Reported measurements

Ta (Im-3m, bcc, 1100 K) by measurement -> linear thermal expansion coefficient 7.29 10⁻⁶/K
Fe (1673 K) by measurement -> linear thermal expansion coefficient 16.5 10⁻⁶/K
SiC (alpha, 293 K) by measurement -> linear thermal expansion coefficient 3.3 10⁻⁶/K
Cu (soft, 273 to 873 K) by measurement -> linear thermal expansion coefficient 18.6 10⁻⁶/K
SiO2 (film) by measurement -> linear thermal expansion coefficient 0.5 10⁻⁶/K
Au4V (ordered, annealed, 90 K) by measurement -> linear thermal expansion coefficient 9.6 10⁻⁶/K
Cu (fcc, 293 to 373 K) by measurement -> linear thermal expansion coefficient 16.4 10⁻⁶/K
Yb2(WO4)3 (orthorhombic, along c, 473 to 1073 K) by measurement -> linear thermal expansion coefficient -6.41 10⁻⁶/K
La0.80Sr0.20MnO3 (ceramic, rhombohedral, porous sintered body, 1173 K) by measurement -> linear thermal expansion coefficient 13.13 10⁻⁶/K
SrFe12O19 (ceramic, sintered magnet, near ambient) by measurement -> linear thermal expansion coefficient 10 10⁻⁶/K
ZnS (300 K) by measurement -> linear thermal expansion coefficient 6.14 10⁻⁶/K
InP (F-43m, zincblende, 298 K) by measurement -> linear thermal expansion coefficient 4.8 10⁻⁶/K
Pt0.8Ir0.2 by measurement -> linear thermal expansion coefficient 9 10⁻⁶/K
AlAs (400 K) by measurement -> linear thermal expansion coefficient 4.1 10⁻⁶/K
Al2O3 (corundum, in the basal plane) by measurement -> linear thermal expansion coefficient 5.335 10⁻⁶/K
KBr (Fm-3m, NaCl structure, 290 K) by measurement -> linear thermal expansion coefficient 38.7 10⁻⁶/K
SiC (α, hexagonal, along c, 293 to 1073 K) by measurement -> linear thermal expansion coefficient 4.8 10⁻⁶/K
Ba0.5Sr0.5GdCo1.5Fe0.5O6 (double perovskite, oxygen-deficient (O6-delta), low-temperature range, 298 to 473 K) by measurement -> linear thermal expansion coefficient 15.4 10⁻⁶/K
Ag (slope at 0 C from quadratic length fit, 273 K) by measurement -> linear thermal expansion coefficient 19.39 10⁻⁶/K
MgO (659 K) by measurement -> linear thermal expansion coefficient 13.5 10⁻⁶/K
HfB2 (along c, 1000 to 2300 K) by measurement -> linear thermal expansion coefficient 7.64 10⁻⁶/K
SiC (ceramic, sintered with B additive, 3.10 g/cm3, 293 to 1273 K) by measurement -> linear thermal expansion coefficient 4.9 10⁻⁶/K
Ti2AlC (along c) by measurement -> linear thermal expansion coefficient 10 10⁻⁶/K
InP (200 K) by measurement -> linear thermal expansion coefficient 3.38 10⁻⁶/K